Reported measurements

| formula | elastic constant C11 [GPa], experimental |
|---|---|
| Li | 15.74 |
| Ag (Fm-3m, fcc, 800 K) | 106.5 |
| Al | 117.9 |
| SiO2 (quartz, rotated AT-cut plate axes, not standard crystal axes) | 86.74 |
| Cu0.9829Ge0.0171 | 163 |
| Mg2SiO4 (orthorhombic) | 329.1 |
| Cd (P63/mmc, hcp, 300 K) | 115.2 |
| Al (adiabatic, 148 K) | 112.57 |
| Pd (Fm-3m, fcc) | 221 |
| Al (Fm-3m, fcc, 298 K) | 107.3 |
| AlSb (298 K) | 87.69 |
| RbBr (adiabatic, 298 K) | 31.7 |